Values from experiment

Measurements on GaSb (F-43m, zincblende) yield a density of 5.6 g/cm³.
By experiment, one obtains for Mg (polycrystal, extruded, 0.05% porosity) a density of 1.7 g/cm³.
Measurements on GeSSe (β, after shock compression) yield a density of 3.6 g/cm³.
Measurements on Zr (298 K) yield a density of 6.4 g/cm³.